compound, source, refractive index
"SiC (at 589 nm, β, cubic)", lab-measured, 2.63
SiC (α), lab-measured, 2.68
"ZnMn2O4 (at 589 nm, least principal value)", lab-measured, 2.1
"ZnS (film, typical average for coatings)", lab-measured, 2.3
ZnSe (wavelength given as 500-600 nm), lab-measured, 2.66
"BaB2O4 (β, along c)", lab-measured, 1.5426
"AlF3 (R32, trigonal, mean of the principal indices)", lab-measured, 1.376
"CaCO3 (Pnma, at 587.57 nm, aragonite, middle principal value, 393 K)", lab-measured, 1.6783
CeO2 (at 500 nm), lab-measured, 2.541
"Tm3Al5O12 (Ia-3d, at 589 nm, garnet)", lab-measured, 1.855
"SiO2 (at 589 nm, low cristobalite (tetragonal), along c)", lab-measured, 1.484
"SrSO4 (at 589 nm, celestine, least principal value)", lab-measured, 1.619
"Se (at 10600 nm, trigonal (32), in the basal plane, 293 K)", lab-measured, 2.64
"SiC (P63mc, 4H, approximate, below the gap and above infrared absorption bands, 300 K)", lab-measured, 2.6
"Mg2Al2SiO5(OH)4 (at 589 nm, amesite, middle principal value)", lab-measured, 1.588
"SiO2 (P42/mnm, stishovite, single value)", lab-measured, 1.81
"MgFe4(OH)2(SO4)6(H2O)20 (at 589 nm, middle principal value)", lab-measured, 1.535
"Mn5(AsO3OH)2(AsO4)2(H2O)10 (P-1, at 589 nm, geigerite, middle principal value)", lab-measured, 1.63
"BaTiO3 (P4mm, at 632.8 nm, tetragonal, along c, 291.65 K)", lab-measured, 2.363
"GaAs (at 867 nm, at the band gap energy)", lab-measured, 3.59
AgCl (rounded), lab-measured, 2
"Ca9B26O34(OH)24Cl4(H2O)13 (P1, at 589 nm, pringleite, least principal value)", lab-measured, 1.537
"Al2O3 (R-3c, at 589 nm, corundum, synthetic, in the basal plane)", lab-measured, 1.77
LiB3O5 (greatest principal value), lab-measured, 1.61
"NaCu2(SO4)2OH(H2O) (C2/m, at 589 nm, natrochalcite, greatest principal value)", lab-measured, 1.714
"CdS (P63mc, at 1400 nm, hexagonal (greenockite), in the basal plane)", lab-measured, 2.311
"NaAl3Si3O10(OH)2 (at 589 nm, paragonite, greatest principal value)", lab-measured, 1.609
"GaP (F-43m, zincblende, about 540-590 nm where possible)", lab-measured, 3.452
"BeO (at 589 nm, bromellite, along c)", lab-measured, 1.733
"AgNO3 (orthorhombic, 293 K)", lab-measured, 1.744
"Pr2(SO4)3(H2O)8 (at 589 nm, middle principal value)", lab-measured, 1.5479
"CaFCl (at 589 nm, middle principal value)", lab-measured, 1.668